Reported measurements

| compound | thermal conductivity [W/(m K)], experimental |
|---|---|
| Yb (fcc, 298 K) | 38 |
| SiO2 (amorphous, 673 K) | 1.8 |
| ThO2 (sample density 9110 kg/m3, 1000 K) | 3.68 |
| CaF2 (Fm-3m, fluorite, 422 K) | 4.2 |
| Ge2Sb2Te5 (film, crystalline) | 0.4 |
| Lu (along a, 298 K) | 13.8 |
| TiN (cubic (fcc)) | 28.84 |
| Si | 147 |